[experimental] CaCO3 (R-3c, calcite, to calcite II, below 200 C): transition pressure = 15 kbar
[experimental] Ce (Fm-3m, fcc, to unspecified high-pressure form, 298 K): transition pressure = 7 kbar
[experimental] InP (F-43m, zincblende, to metallic high-pressure phase, 298 K): transition pressure = 101 kbar
[experimental] GaP (semiconductor to metal, 298 K): transition pressure = 220 kbar